Experimental results

composition, source, core-level binding energy [eV]
"CoO (film, 2p3/2, thin interfacial oxide in Au/Co/Au/MgO, Au 4f7/2 at 84 eV, for Co)", experimental, 779.9
"KF (3p, relative to vacuum, charging corrected, for K)", experimental, 21.7
"Mn2B (powder, 1s, C 1s at 284 eV, for B)", experimental, 188.1
"ZnO (film, O 1s, lattice oxygen component, sol-gel film, for O)", experimental, 529.6